Mo0.199Nb0.801 (intrinsic diffusion coefficient, for Mo) | experimental | diffusion prefactor D0 1400 cm²/s
Si (neutral-vacancy term, intrinsic, for In) | experimental | diffusion prefactor D0 0.6 cm²/s
GaAs (interstitial diffusion, for Cu) | experimental | diffusion prefactor D0 0.03 cm²/s
Zr (β, low-energy term of two-exponential fit, for U, 1223 to 1773 K) | experimental | diffusion prefactor D0 3e-06 cm²/s
Fe0.5Pt0.5 (polycrystal, for Pt, 1053 to 1693 K) | experimental | diffusion prefactor D0 2.1 cm²/s
Si (for K, 1013 to 1073 K) | experimental | diffusion prefactor D0 0.0011 cm²/s
V (Im-3m, bcc, dilute concentration, for D) | experimental | diffusion prefactor D0 0.00038 cm²/s
SiO2 (amorphous, for P) | experimental | diffusion prefactor D0 5.3e-08 cm²/s